Measurements on Ca0.45Mg0.03Fe0.05Mn0.47SiO3 (johannsenite) yield a unit cell of a = 9.9 Å, b = 9.1 Å, c = 5.27 Å.
Measurements on ZrV2O7 (Pa-3, ceramic, cubic, 773 K) yield a unit cell of a = 8.795 Å.
Measurements on NaFe3(SO4)2(OH)6 (R-3m, natrojarosite) yield a unit cell of c = 16.587 Å.
Measurements on IrB1.15 (tetragonal) yield a unit cell of a = 2.81 Å, c = 10.26 Å.
Measurements on BC2N (hexagonal) yield a unit cell of c = 6.62 Å.
By experiment, one obtains for HfMgMo3O12 (powder, orthorhombic, 298 K) a unit cell of a = 9.571 Å, b = 9.483 Å, c = 13.157 Å.
Measurements on PdTe2 (P-3m1, CdI2 type (C6)) yield a unit cell of a = 4.03 Å, c = 5.12 Å.
Measurements on Nd1.7Bi0.1Sr0.9Ca0.3Cu2O6 (I4/mmm, La2SrCu2O6 type) yield a unit cell of a = 3.833 Å, c = 19.539 Å.
By experiment, one obtains for RbBr a unit cell of a = 6.85 Å.
Measurements on NaCl (from 2d spacing of (200) planes) yield a unit cell of a = 5.641 Å.
Measurements on Hg4GeS6 (low-temperature monoclinic) yield a unit cell of c = 12.36 Å.
By experiment, one obtains for VBr3 a unit cell of a = 6.4 Å, c = 18.53 Å.
Measurements on SrCO3 (rhombohedral (high-temperature), hexagonal axes, 1193 K) yield a unit cell of a = 5.092 Å, c = 9.53 Å.
By experiment, one obtains for MnFe2O4 (Fd-3m, powder, spinel, calcined at 900 C, in multiphase powder, 38 nm crystallites) a unit cell of a = 8.499 Å.
By experiment, one obtains for CaZrO3 (ceramic, orthorhombic, 1.5 mol% SiO2 added) a unit cell of a = 5.59 Å, b = 5.762 Å, c = 8.015 Å.
By experiment, one obtains for U3Si2 (P4/mbm, U3Si2 type) a unit cell of a = 7.33 Å, c = 3.903 Å.
Measurements on Na2Mn(SO4)2(H2O)2 (powder) yield a unit cell of a = 5.815 Å, b = 12.981 Å, c = 5.487 Å.
By experiment, one obtains for LiAlO2 (γ) a unit cell of a = 5.171 Å, c = 6.284 Å.
Measurements on (NH4)Ga(PO4)F (orthorhombic) yield a unit cell of a = 12.921 Å, b = 6.44 Å, c = 10.415 Å.
By experiment, one obtains for Li0.47Ga0.53 (Fd-3m, polycrystal, β, NaTl type) a unit cell of a = 6.192 Å.
Measurements on SrZrO3 (orthorhombic Pbnm) yield a unit cell of a = 5.786 Å, b = 5.815 Å, c = 8.196 Å.
Measurements on HgCl2 (orthorhombic) yield a unit cell of a = 5.963 Å, b = 12.735 Å, c = 4.325 Å.
Measurements on Ne (Fm-3m, fcc (A1)) yield a unit cell of a = 4.429 Å.
By experiment, one obtains for BaMo2P4O16 a unit cell of a = 6.439 Å, b = 12.378 Å, c = 9.161 Å.